Experiments find that YF3 (298 K) has a formation enthalpy of -1720 kJ/mol.
Experiment gives PdS2 (298 K) a formation enthalpy of -78 kJ/mol.
Experiment gives CdSO4(H2O)2.67 (298 K) a formation enthalpy of -1720 kJ/mol.
Experiment gives Cs2WBr6 (298 K) a formation enthalpy of -1130 kJ/mol.
Experiments find that Cu2O (298 K) has a formation enthalpy of -167 kJ/mol.
Experiments find that NaHSO4 has a formation enthalpy of -1130 kJ/mol.
Experiments find that S (monoclinic, relative to rhombic sulphur, 298.15 K) has a formation enthalpy of 0.33 kJ/mol.
Experiments find that PdCl2 (298 K) has a formation enthalpy of -190 kJ/mol.
Experiments find that LiF (298.15 K) has a formation enthalpy of -616 kJ/mol.
Experiment gives P3N5 a formation enthalpy of -298 kJ/mol.
Experiment gives Ca2SiO4 (298 K) a formation enthalpy of -2310 kJ/mol.
Experiment gives Mg3Fe(CO3)0.5(OH)8(H2O)2.5 (pyroaurite, 298 K) a formation enthalpy of -4420 kJ/mol.
Experiments find that BeCl2(NH3)12 (298.15 K) has a formation enthalpy of -1720 kJ/mol.
Experiments find that RuSi (298 K) has a formation enthalpy of -84 kJ/mol.
Experiment gives NH4VO3 (rhombic, 298 K) a formation enthalpy of -1050 kJ/mol.
Experiments find that CaTeO3 has a formation enthalpy of -1120 kJ/mol.